Values from experiment

compound	activation energy of diffusion (lab-measured) [kJ/mol]
Fe (α, for Fe)	239.5
Tl (hcp, for Tl, along c)	95.5